Values from experiment

composition & method & refractive index \\
\hline
Ca7(PO4)2(SiO4)2 (at 589 nm, greatest principal value) & experiment & 1.661 \\
K2S2O6 (at 578 nm, along c, 298 K) & experiment & 1.516 \\
Al2O3 (at 589.3 nm, sapphire, in the basal plane, 293 K) & experiment & 1.7686 \\
YVO4 (at 589 nm, wakefieldite, in the basal plane) & experiment & 2 \\
KAl3Si3O10(OH)2 (at 589 nm, muscovite, greatest principal value) & experiment & 1.604 \\
Ca2Nb2O7 (greatest principal value) & experiment & 2.17 \\
Nb2O5 (amorphous, film, at 633 nm) & experiment & 2.3 \\
GaAs (near laser emission wavelength) & experiment & 3.6 \\
MnFe2(PO4)2(OH)2(H2O) (at 589 nm, kryzhanovskite, greatest principal value) & experiment & 1.82 \\
BaB2O4 (at 1064 nm, β, in the basal plane) & experiment & 1.657 \\
Ba(ClO3)2(H2O) (C2/c, at 589 nm, monoclinic, least principal value) & experiment & 1.564 \\
Pb2(UO2)3(PO4)2(OH)4(H2O)3 (at 589 nm, dumontite, least principal value) & experiment & 1.88 \\